Laboratory data

formula & method & density [g/cm³] \\
\hline
FeO(OH) (goethite, given as specific gravity) & experiment & 4.37 \\
SiO2 (amorphous, quartz amorphised by fast neutrons, 1.5e20 per cm2) & experiment & 2.26 \\
Cr & experiment & 7.117 \\
AlB12 (β) & experiment & 2.557 \\
Pt (Fm-3m, fcc, 700 K) & experiment & 21.205 \\
MnPO4 (purpurite) & experiment & 3.4 \\
K6Sn2Te6 (monoclinic) & experiment & 3.66 \\
H2O (ice, hexagonal, specific gravity) & experiment & 0.9167 \\
BaCrO4 (powder, pigment) & experiment & 4.49 \\
SrFe12O19 (M-type hexagonal ferrite, flame-fusion crystal, SrO:Fe2O3 1:5.8, 4% Fe2+) & experiment & 5.11 \\
Fe (Im-3m, δ, high-temperature phase) & experiment & 7.297 \\
As2O3 & experiment & 4.15 \\
RbBr (cubic, 298 K) & experiment & 3.35 \\
Zr2Si1.8Se1.99 (tetragonal) & experiment & 5.84 \\
Zn (288 K) & experiment & 7.008 \\
Cu(H2O)2B2P2O8(OH)2 (calculated from X-ray cell, 193 K) & experiment & 2.607 \\
H3BO3 (sassolite, given as specific gravity) & experiment & 1.49 \\
SrPbO3 (perovskite, from unit-cell volume) & experiment & 7.828 \\
B4C (theoretical density, natural boron) & experiment & 2.522 \\
FeTiO3 (R-3, ilmenite, calculated from cell dimensions) & experiment & 4.79 \\
Mg2Pb (Fm-3m, antifluorite, solid at the melting point, 823 K) & experiment & 5 \\
AlO(OH) (diaspore, specific gravity of mineral) & experiment & 3.4 \\
Ce2S3 (I-43d, γ, Th3P4-defect structure) & experiment & 5.31 \\
K0.7Na1.1Ca1.6Mg0.2(AlO2)5(SiO2)19(H2O)12.7 (dachiardite) & experiment & 2.165 \\
Mg (673 K) & experiment & 1.692 \\
SnO2 (P42/mnm, cassiterite, specific gravity of mineral) & experiment & 7.02 \\
K2Hg3Se4 (orthorhombic, 153 K) & experiment & 6.42 \\
Co (293 K) & experiment & 8.85 \\
Fe2O3 (R-3c, hematite, from specific gravity) & experiment & 5.26 \\
Nd (Im-3m, β, bcc, phase stable above 868 C) & experiment & 6.8 \\
Ba2NaNb5O15 (tetragonal tungsten bronze) & experiment & 5.39 \\
K2Cr2O7 (P-1, α) & experiment & 2.69 \\